Measured properties

## TiO2 (I41/amd, at 671 nm, anatase, in the basal plane)
Measured results
refractive index: 2.5183

## K4MnCl6 (at 589 nm, chlormanganokalite, in the basal plane)
Measured results
refractive index: 1.59

## Cs2Mg(SO4)2(H2O)6 (at 434 nm, least principal value)
Measured results
refractive index: 1.4956

## TiO2 (P42/mnm, rutile)
Measured results
refractive index: 2.72

## Bi2Te4O11 (P21, at 589 nm, chekhovichite, middle principal value)
Measured results
refractive index: 2.5

## CdTe (at 1100 nm, 298 K)
Measured results
refractive index: 2.81

## FeAsO4(H2O)2 (at 589 nm, scorodite, greatest principal value)
Measured results
refractive index: 1.812

## Sb2O3 (orthorhombic, least principal value)
Measured results
refractive index: 2.18

## SrF2 (at 767.8 nm, 288 K)
Measured results
refractive index: 1.4351

## MgCe(NO3)6(H2O)8 (at 589 nm, middle principal value)
Measured results
refractive index: 1.587

## ZnSO4 (at 589 nm, zincosite, greatest principal value)
Measured results
refractive index: 1.67

## NaAlGe3O8 (at 589 nm, feldspar, least principal value)
Measured results
refractive index: 1.606

## Al3(PO4)2(OH)3(H2O)5 (Pnma, at 589 nm, wavellite, middle principal value)
Measured results
refractive index: 1.534

## NaAl3Si3O10(OH)2 (at 589 nm, paragonite, middle principal value)
Measured results
refractive index: 1.594

## FeTa2O6 (P42/mnm, at 671 nm, tapiolite, natural mineral, along c)
Measured results
refractive index: 2.42

## ZrSiO4 (I41/amd, at 590 nm, zircon, low zircon, along c)
Measured results
refractive index: 1.967